Experimental results

[lab-measured] Sr3In2P4 (orthorhombic, X-ray density): density = 4.28 g/cm³
[lab-measured] BiIO: density = 7.92 g/cm³
[lab-measured] AuPb2BiTe2S3 (buckhornite, orthorhombic, calculated from X-ray cell): density = 8.34 g/cm³
[lab-measured] H2O (ice I, 93 K): density = 0.934 g/cm³
[lab-measured] Ba2ZnS3 (orthorhombic, calculated from lattice parameters): density = 4.52 g/cm³
[lab-measured] LiAlSi2O6 (spodumene, kunzite gem variety, from specific gravity): density = 3.18 g/cm³
[lab-measured] Sn (A5, 293 K): density = 7.28 g/cm³
[lab-measured] VOCl (Pmmn): density = 3.45 g/cm³
[lab-measured] V (coarsely rounded value): density = 6 g/cm³
[lab-measured] ZnS (300 K): density = 4.088 g/cm³
[lab-measured] TeF6 (solidified gas, 82 K): density = 4.006 g/cm³
[lab-measured] La0.5Sr0.5MnO3 (R-3c, powder, rhombohedral perovskite): density = 6.24 g/cm³
[lab-measured] Ni (as cast): density = 8.907 g/cm³
[lab-measured] TiAl3: density = 3.371 g/cm³
[lab-measured] K4Nb6O17 (theoretical (fully dense) density): density = 3.9 g/cm³
[lab-measured] PbMoO4 (wulfenite): density = 6.75 g/cm³
[lab-measured] NiSb2(OH)12(H2O)6 (bottinoite, calculated from X-ray cell): density = 2.81 g/cm³
[lab-measured] U (initial density of shock samples): density = 18.95 g/cm³
[lab-measured] Ba6Ga5N (trigonal, calculated from X-ray cell): density = 5.21 g/cm³
[lab-measured] Pt0.7439Ir0.2523Ru0.0038: density = 21.7 g/cm³
[lab-measured] Mn3Al2Si3O12 (spessartite): density = 4.15 g/cm³
[lab-measured] CsMnO4: density = 3.597 g/cm³
[lab-measured] Mg9Si4O16F2 (P21/c, clinohumite, 298 K): density = 3.167 g/cm³
[lab-measured] IrBr3 (powder, 293 K): density = 6.45 g/cm³